Measurements on K2CaU6O20(H2O)9 (rameauite, measured specific gravity) yield a density of 5.6 g/cm³.
Measurements on U (α, 103 K) yield a density of 19.229 g/cm³.
By experiment, one obtains for SrTiO3 (Pm-3m, cubic perovskite, calculated from crystal structure) a density of 5.11 g/cm³.
Measurements on Cu3AsS4 (enargite, mineral, from specific gravity) yield a density of 4.4 g/cm³.
By experiment, one obtains for SiO2 (α-cristobalite) a density of 2.35 g/cm³.
By experiment, one obtains for AlCl3 (hexagonal, fused solid, 298 K) a density of 2.44 g/cm³.
By experiment, one obtains for NH4N(NO2)2 (solid, 298 K) a density of 1.81 g/cm³.
By experiment, one obtains for Na4Al3Si3O12Cl (sodalite, natural mineral, specific gravity) a density of 2.2 g/cm³.